Values from experiment

[experimental] Dy (P63/mmc, hcp, 293 K): unit cell = a = 3.593 Å
[experimental] SmRhO3 (orthorhombic): unit cell = a = 5.321 Å, b = 5.761 Å, c = 7.708 Å
[experimental] GeO2 (hexagonal): unit cell = a = 4.982 Å, c = 5.659 Å
[experimental] CaSnO3 (orthorhombic perovskite type): unit cell = a = 5.518 Å, b = 7.884 Å, c = 5.664 Å
[experimental] Cd2UO5: unit cell = a = 8.074 Å, b = 5.312 Å, c = 11.52 Å
[experimental] Ni(Cr0.60Fe0.40)2O4 (Fd-3m, polycrystal, cubic spinel, 298 K): unit cell = a = 8.301 Å
[experimental] Fe4(Fe(CN)6)3 (powder, Prussian blue, iron(III) counter cation): unit cell = a = 10.19 Å
[experimental] CrB (orthorhombic): unit cell = a = 2.969 Å
[experimental] NaAl3Si3O10(OH)2 (paragonite-2M1, 298 K): unit cell = a = 5.13 Å, c = 19.29 Å
[experimental] Ca2Al(OH)6Cl0.45(CO3)0.27(H2O)2.27 (R-3c, chloro-carboaluminate AFm): unit cell = a = 5.74 Å, c = 46.74 Å
[experimental] UO2(OH)2 (β, monoclinic description of the orthorhombic cell, 553 K): unit cell = a = 5.92 Å, b = 5.545 Å, c = 6.419 Å
[experimental] K3Na(UO2)(CO3)3 (P-62c): unit cell = a = 9.29 Å, c = 8.26 Å
[experimental] ZrSiTe (tetragonal): unit cell = a = 3.69 Å
[experimental] HoVO4 (I41/amd): unit cell = a = 7.121 Å, c = 6.293 Å
[experimental] Mo0.59C0.41 (Fm-3m, α, B1 (NaCl type), nominal composition; contains small amount of η phase): unit cell = a = 4.281 Å
[experimental] Ir2Sn3Se3 (rhombohedral, hexagonal setting): unit cell = a = 12.656 Å, c = 15.507 Å
[experimental] Li0.4Zn0.6Mn0.4Cr1.6O4 (Fd-3m, cubic spinel): unit cell = a = 8.334 Å
[experimental] LaTiO3 (powder, orthorhombic perovskite, 298 K): unit cell = a = 5.625 Å, b = 5.607 Å, c = 7.918 Å
[experimental] (NH4)3PO4(H2O)3 (monoclinic): unit cell = a = 6.686 Å, b = 6.218 Å, c = 22.349 Å
[experimental] Tm3Cu4Sn4 (powder, orthorhombic Immm, 473 K): unit cell = a = 4.403 Å, b = 6.914 Å, c = 14.526 Å
[experimental] Mo0.9685Si0.0315 (bcc solid solution): unit cell = a = 3.14 Å
[experimental] H3NBH3 (orthorhombic (low-temperature), 200 K): unit cell = a = 5.421 Å
[experimental] Dy6Si2.5S14 (Dy6Ge2.5S14 type): unit cell = a = 9.75 Å, c = 5.7 Å
[experimental] Mg4Si6O15(OH)2(H2O)2 (sepiolite anhydride): unit cell = a = 10.9 Å, b = 23.3 Å, c = 5.28 Å
[experimental] TbCoGe (TiNiSi type): unit cell = a = 6.955 Å, b = 4.242 Å, c = 7.271 Å
[experimental] TeO2 (P41212, α (paratellurite)): unit cell = a = 4.79 Å
[experimental] Al2(PO4)(OH)3(H2O) (senegalite, orthorhombic): unit cell = a = 9.678 Å, b = 7.597 Å, c = 7.668 Å
[experimental] CrO(OH) (R-3m, grimaldiite): unit cell = a = 2.973 Å, c = 13.392 Å
[experimental] Zr3Zn2 (tetragonal): unit cell = a = 7.633 Å, c = 6.965 Å
[experimental] KIn(OH)PO4 (orthorhombic): unit cell = a = 9.277 Å, b = 9.339 Å, c = 11.245 Å
[experimental] Fe (γ, 1183 K): unit cell = a = 3.647 Å
[experimental] LaF3 (powder, tysonite): unit cell = c = 7.351 Å